compound	standard entropy (experimental) [J/(mol K)]
KOH (orthorhombic)	79
KOH (monoclinic, 298.15 K)	79
CsI	126
VO (298 K)	43
CoBr2 (298 K)	136
TeCl4 (298 K)	201
Na (298 K)	51
Gd (298 K)	69
NaH (cubic, 298 K)	40
WO2.90 (298 K)	73
B (298 K)	5.9
SnO (P4/nmm, tetragonal, 298.15 K)	56
CdCl2 (hexagonal, 298 K)	115
Si (298 K)	19
MgCO3 (magnesite, 298 K)	65
Ce3S4 (cubic, 298 K)	255
Bi2Te3 (trigonal)	251
FeI2	167
MgF2 (P42/mnm, sellaite, 298 K)	57
HgO (montroydite (red), 298 K)	70
CaAl2O4 (298 K)	114
CaCO3 (298 K)	92
V (cubic)	29
Ga (orthorhombic, 298 K)	41
GaS (298 K)	58
P4S7 (P21/c, 298 K)	308
MoO3 (298.15 K)	78
GaSe (298 K)	70
Ca(OH)2 (portlandite, 298 K)	83
MgO (periclase, 298.15 K)	27
TlIO3 (298.15 K)	177
Au (fcc, 298 K)	47